According to lab measurements, FeOOH (δ', feroxyhyte) has a unit cell of a = 2.93 Å, c = 4.56 Å.
In the laboratory, BaC2 (tetragonal) shows a unit cell of a = 6.23 Å, c = 7.06 Å.
According to lab measurements, HgGa2Se4 (ordered tetragonal) has a unit cell of a = 5.72 Å, c = 10.76 Å.
According to lab measurements, Cu2.15Zn0.85SnSe4 (powder) has a unit cell of a = 5.69 Å, c = 11.35 Å.
According to lab measurements, Co2Ge4Tb3 (c-unique monoclinic setting B2/m) has a unit cell of a = 10.69 Å, b = 8.07 Å, c = 4.16 Å.
In the laboratory, MoSi2 (α, tetragonal) shows a unit cell of a = 3.2 Å, c = 7.84 Å.
According to lab measurements, Na4SiS4 (orthorhombic) has a unit cell of a = 13.68 Å, b = 8.78 Å, c = 6.89 Å.
According to lab measurements, Cu2S (α, cubic, high-temperature phase, above 708 K) has a unit cell of a = 5.72 Å.
In the laboratory, ThOS (P4/nmm, PbFCl type) shows a unit cell of c = 6.73 Å.
According to lab measurements, Pu (α (monoclinic), 294 K) has a unit cell of a = 6.18 Å, b = 4.82 Å, c = 10.96 Å.
According to lab measurements, GaLaNi (EuGeNi type) has a unit cell of a = 6.68 Å, b = 6.1 Å, c = 6.34 Å.
According to lab measurements, NiPd(CN)6(H2O)2.5 (cubic Prussian Blue type) has a unit cell of a = 10.43 Å.
In the laboratory, OsO2 (P42/mnm, C4 (rutile) type) shows a unit cell of a = 4.52 Å, c = 3.2 Å.
According to lab measurements, Lu3Ru4Ge13 (Pm-3n, Pr3Rh4Sn13 type) has a unit cell of a = 8.91 Å.
According to lab measurements, Na2BeF4 (orthorhombic S1_2) has a unit cell of a = 4.9 Å, b = 10.93 Å, c = 6.57 Å.
In the laboratory, C(N3)3SbCl6 shows a unit cell of a = 9.27 Å, b = 10.96 Å, c = 15.3 Å.